According to lab measurements, As4S4 (P21/c, realgar, 298.15 K) has a heat capacity of 188 J/(mol K).
In the laboratory, Ca (fcc, 293 K) shows a heat capacity of 26 J/(mol K).
According to lab measurements, CaC2 (298 K) has a heat capacity of 62 J/(mol K).
In the laboratory, Pb shows a heat capacity of 27 J/(mol K).
In the laboratory, MgSiO3 (clinoenstatite, presumably 298 K) shows a heat capacity of 79 J/(mol K).
In the laboratory, Mo (298.15 K) shows a heat capacity of 24 J/(mol K).
According to lab measurements, ScCl3 (R-3, FeCl3 type, 298 K) has a heat capacity of 92 J/(mol K).
In the laboratory, Al (average specific heat) shows a heat capacity of 24 J/(mol K).
In the laboratory, NH4Al(SO4)2(H2O)12 (296.1 K) shows a heat capacity of 678 J/(mol K).
According to lab measurements, Cd (mean over 0 to 100 C, 273 to 373 K) has a heat capacity of 26 J/(mol K).
According to lab measurements, Fe (298.15 K) has a heat capacity of 25 J/(mol K).
According to lab measurements, Ru (323 K) has a heat capacity of 25 J/(mol K).